Laboratory data

| formula | magnetic order, experimental |
|---|---|
| USbTe (P4/nmm, ZrSiS type) | ferromagnetic |
| XeFeF9 | antiferromagnetic |
| DyCu3Fe4O12 (Pn-3, A-site-ordered quadruple perovskite) | ferrimagnetic |
| DyNiO3 (orthorhombic) | antiferromagnetic |
| TbP (Fm-3m, rocksalt, type II) | antiferromagnetic |
| VI2 (collinear structure below lower first-order transition) | antiferromagnetic |
| CuF2(H2O)2 | antiferromagnetic |
| Tb0.8Pr0.2 (P63/mmc, hcp, hcp phase formed martensitically below 30 K) | ferromagnetic |
| UCu2Si2 | ferromagnetic |
| HoRh2Si2 (I4/mmm, ThCr2Si2 type) | antiferromagnetic |
| CsMnF4 (collinear) | ferromagnetic |
| FePt3 (fcc, atomically disordered) | ferromagnetic |
| CoPt (P4/mmm, film, L1_0) | ferromagnetic |
| CeRu2SiGe | antiferromagnetic |
| CuFeO2 (4-sublattice up-up-down-down, zero field) | antiferromagnetic |
| Cr2Ge2Te6 (film, bilayer) | ferromagnetic |
| MnO2 (α, bulk) | antiferromagnetic |
| Fe3Al (Fm-3m, D03, annealed, ordered, 298 K) | ferromagnetic |
| CeNiGe2 (Cmcm, CeNiSi2 type) | antiferromagnetic |
| SrMnO3 (G-type ordering, insulator) | antiferromagnetic |
| MnF2 (below Néel temperature, spins along c, along c) | antiferromagnetic |
| HoNi2B2C (powder, LuNi2B2C type, c-axis modulated, orthorhombically distorted at low temperature) | antiferromagnetic |
| La0.5Bi0.5Mn0.67Co0.33O3 (film, epitaxial film on LaAlO3 or SrTiO3) | ferromagnetic |
| MnCr (Im-3m, bcc, disordered) | antiferromagnetic |